formula, source, thermal conductivity [W/(m K)]
"Ti0.31667Zr0.31667Hf0.31667V0.025Ta0.025CoSb (polycrystal, half-Heusler, lattice part, 923 K)", lab-measured, 3.6
"C (diamond, CVD-grown wafer, 273 K)", lab-measured, 2200
"Al2O3 (at theoretical density, 373 K)", lab-measured, 30.25
Al (673 K), lab-measured, 238
"CoSb3 (skutterudite, undoped, 99.9% dense, 298 K)", lab-measured, 10
"Fe (polycrystal, 99.9+% ingot iron, 298 K)", lab-measured, 71
"Nb (99.90% purity, 673 K)", lab-measured, 60.7
"ZrSiO4 (ceramic, zircon, corrected to zero porosity, 473 K)", lab-measured, 5.69
"B4C (ceramic, 373 K)", lab-measured, 29
"CeB6 (Pm-3m, CaB6 type)", lab-measured, 33.9
Fe2O3 (298 K), lab-measured, 7
"ZnO (along c, 300 K)", lab-measured, 54
"Nb (99.90% purity, 273 K)", lab-measured, 52.3
"Si (amorphous, film, sputtered, cross-plane)", lab-measured, 1.44
"SiC (ceramic, engineering ceramic, approximate)", lab-measured, 84
"Si3N4 (ceramic, hot pressed)", lab-measured, 33